Reported measurements

According to lab measurements, GeO2 (rutile, 298 K) has a density of 6.3 g/cm³.
According to lab measurements, SiC (discontinuous fibre) has a density of 3.2 g/cm³.
In the laboratory, In (tetragonal) shows a density of 7.3 g/cm³.
In the laboratory, Si (nominal value, 300 K) shows a density of 2.3 g/cm³.
In the laboratory, ZrB shows a density of 6.5 g/cm³.
In the laboratory, Cu(NO3)2(H2O)6 (rhombic) shows a density of 2.1 g/cm³.
In the laboratory, C (graphite) shows a density of 2.3 g/cm³.
According to lab measurements, KNaCO3(H2O)6 (298 K) has a density of 1.6 g/cm³.
In the laboratory, Cr2O3 (theoretical full density) shows a density of 5.2 g/cm³.
In the laboratory, Pu (P21/m, α, experimental density, 298 K) shows a density of 20 g/cm³.
According to lab measurements, Ag (annealed, 293 K) has a density of 10 g/cm³.
According to lab measurements, TiO2 (I41/amd, anatase, calculated from X-ray cell) has a density of 3.9 g/cm³.